{"formula": "Ba2Co2Fe12O22 (R-3m, ceramic, Y-type hexaferrite)", "source": "experimental", "unit cell": "a = 5.87 Å, c = 43.54 Å"}
{"formula": "Fe0.7Rh0.3 (Pm-3m, CsCl type, annealed 3 d at 500 C)", "source": "experimental", "unit cell": "a = 2.955 Å"}